compound, source, mean surface energy [J/m²]
"Ag (at melting point, in vacuum)", measured, 1.205
Sn (423 K), measured, 0.704
"Ag (solid/vapour, average over faces, 1180 K)", measured, 1.14
Cu (1243 K), measured, 1.65